Reported measurements

| compound | longitudinal speed of sound [km/s], lab-measured |
|---|---|
| Mg2SiO4 (isotropic average, from elastic constants, 1200 K) | 8.1 |
| Ag (cubic, 0 K) | 3.8 |
| AgCl (Fm-3m, rock salt, Hill average of single-crystal constants, 293 K) | 3.1 |
| Mn3Al2Si3O12 (Ia-3d, spessartine garnet, along theta=55 deg, phi=45 deg) | 8.5 |
| V | 6.2 |
| NiFe2O4 (Fd-3m, polycrystal, spinel) | 7.2 |
| K | 2.6 |
| Tl3AsSe3 (along [100]) | 2 |
| InSb (along [111], 298 K) | 3.9 |
| Cu0.7Zn0.3 (yellow brass, Cu/Zn = 7/3) | 4.7 |
| Al0.1CrFeCoNi (polycrystal, fcc, as-cast) | 5.9 |
| Zr | 4.6 |
| KCl (isotropic average from single-crystal constants, 300 K) | 3.9 |
| CaF2 (Hill average of single-crystal constants, 295.5 K) | 6.7 |
| FeS2 (pyrite, isotropic polycrystalline average) | 8.1 |
| Cu2O | 4.5 |